Laboratory data

## ErRh4B4 (tetragonal, zero field, reentrant)
Experimental results
superconducting temperature: 8.7 K

## YBa2Cu3O7 (oxygenated, printed for O6+x with 0<x<1)
Experimental results
superconducting temperature: 91 K

## BW2
Experimental results
superconducting temperature: 3.1 K

## Zn (crystalline element)
Experimental results
superconducting temperature: 0.85 K

## GdMo6S8 (Chevrel)
Experimental results
superconducting temperature: 1.4 K

## Tl2Ba2CuO6 (optimally doped with excess oxygen)
Experimental results
superconducting temperature: 73 K

## TaC (Fm-3m, NaCl type, 0.5% vacancies)
Experimental results
superconducting temperature: 10.4 K

## Al0.131Cr0.088V0.781 (cubic)
Experimental results
superconducting temperature: 1.46 K

## Be (film, thin film, not bulk Be)
Experimental results
superconducting temperature: 9.6 K

## As2Pd5 (complex)
Experimental results
superconducting temperature: 0.46 K

## V3Pd (Pm-3n, A15)
Experimental results
superconducting temperature: 0.082 K

## CHf0.5Nb0.5
Experimental results
superconducting temperature: 4.8 K